Experimental results

LiCaAlF6 (P-31c, colquiriite, measured specific gravity) by measurement -> density 2.94 g/cm³
Ru (relative density) by measurement -> density 12.41 g/cm³
Ca3Si3O9 (P-1, wollastonite-Tc, calculated from X-ray cell) by measurement -> density 2.916 g/cm³
Y3Al5O12 (garnet) by measurement -> density 4.6 g/cm³
Al2O3 (R-3c, corundum, 298 K) by measurement -> density 4 g/cm³
NaAl(MoO4)2 (C2/c, monoclinic, theoretical density from crystal structure) by measurement -> density 3.638 g/cm³
TaO2 (tetragonal, rutile-related) by measurement -> density 10.4 g/cm³
Na2CO3(H2O)10 (natron, specific gravity) by measurement -> density 1.46 g/cm³
Mg (from specific gravity, 293 K) by measurement -> density 1.75 g/cm³
Cu (polycrystal, high-conductivity commercial copper) by measurement -> density 8.94 g/cm³
Rb0.61Mn(Fe(CN)6)0.87(H2O)1.7 (Fm-3m, cubic) by measurement -> density 1.84 g/cm³
Yb (Im-3m, γ, bcc, phase stabilised by impurities, 1036 K) by measurement -> density 6.57 g/cm³